Reported measurements

compound, source, superconducting temperature [K]
B4Rh4Y (B4CeCo4 type), measured, 11.3
"Nb80Si16Ge4 (amorphous, melt-quenched amorphous alloy)", measured, 4.7
"Nb3Si (Pm-3m, Cu3Au type, structure probably stabilized by interstitial impurities)", measured, 1.5
"LuAu (Pm-3m, CsCl type)", measured, 0.37